Band gap
- Ga2O3 (β): 4.85 eV
- V6O13: 0.12 eV